Experimental results

According to lab measurements, Mg0.99Ni0.01O (ceramic, solid solution, corrected to zero porosity, 464.2 K) has a thermal conductivity of 0.2 W/(cm K).